Pb(Zn0.33333Nb0.66667)0.92Ti0.08O3 (along [001], 298 K) by measurement -> static permittivity 7000
ZnFe2O4 (α) by measurement -> static permittivity 43
Al2O3 (ceramic, α, at 1 MHz, 99.5% pure, bulk density 3.87 g/cm3, 298 K) by measurement -> static permittivity 9.7
TiO2 (P42/mnm, rutile, approximate, microwave) by measurement -> static permittivity 100
SiO2 (amorphous, film, PE-CVD from TEOS, contains OH) by measurement -> static permittivity 4.2
Bi2(Zn0.3333Ta0.6667)2O7 (ceramic, monoclinic) by measurement -> static permittivity 61.4
CdS by measurement -> static permittivity 9.3
La0.9333Mg0.4Ti0.6O3 (ceramic, microwave frequency) by measurement -> static permittivity 31
Be3Al2Si6O18 (P6/mcc, beryl, at 10 kHz, in the basal plane, 293 K) by measurement -> static permittivity 7.02
Al2O3 (R-3c, ceramic, α (corundum), at 100 MHz, 99.9% alumina, grain size 15-45 um, 298 K) by measurement -> static permittivity 10.1
Ba2ZnWO6 (ceramic, at 8 GHz, sintered at 1340 C) by measurement -> static permittivity 28.1
PbZr0.2Ti0.8O3 (film, at 1 kHz, random orientation) by measurement -> static permittivity 319